Experimental results

Ti (polycrystal, at 539.1 nm) | measured | reflectance 49.5 %
Pt (film, at 10000 nm, freshly evaporated mirror coating) | measured | reflectance 96.2 %
Cu (film, at 1500 nm) | measured | reflectance 98.5 %
PbCuAsS3 (Pmn21, at 400 nm, seligmannite, R2 polarisation) | measured | reflectance 33.6 %
Al (film, at 400 nm, evaporated in ultrahigh vacuum, unoxidized, composite data, 298 K) | measured | reflectance 92.4 %
NiSb (P63/mmc, at 580 nm, breithauptite, R1 of anisotropic section) | measured | reflectance 46.6 %
Cu9S8 (at 640 nm, yarrowite, R2, higher-reflectance polarisation) | measured | reflectance 23 %
Pd (Fm-3m, at 550 nm, fcc) | measured | reflectance 65 %
MoS2 (at 600 nm, molybdenite, maximum) | measured | reflectance 45 %
Ni (at 2000 nm, polished) | measured | reflectance 83.5 %
Au (film, at 9000 nm, chemically deposited) | measured | reflectance 96.7 %
Ag3Mn2Pb4Sb7As4S24 (P21/c, at 652.3 nm, oyonite, Rmin of bireflectant section) | measured | reflectance 29.8 %
MoO2 (film, at 500 nm, CVD from carbonyl, slightly rough surface) | measured | reflectance 11 %
GaP (at 12000 nm, polished surface) | measured | reflectance 24 %
Cr (Im-3m, at 500 nm, bcc) | measured | reflectance 67 %
AgPb3MnSb5S12 (at 400 nm, uchucchacuaite, R2, higher of two polarisations) | measured | reflectance 44.3 %
Pb4FeSb6S14 (P21/c, at 580 nm, jamesonite, R2, maximum for polarised light) | measured | reflectance 38.8 %
PdBi2 (C2/m, at 640 nm, froodite, R2, higher of two polarisations, natural mineral) | measured | reflectance 61.1 %
Pt (at 800 nm, polished mirror) | measured | reflectance 70.3 %
Ru (at 1000 nm, electropolished) | measured | reflectance 60.3 %
SnSb (at 640 nm, stistaite, polished section) | measured | reflectance 82 %
NiTe2 (P-3m1, at 580 nm, melonite, R1 of bireflectance pair, polished section) | measured | reflectance 62 %
Ag3AuTe2 (petzite, green light, in air) | measured | reflectance 37.1 %
ZnFe2O4 (Fd-3m, franklinite, green light, polished section, natural mineral) | measured | reflectance 16.5 %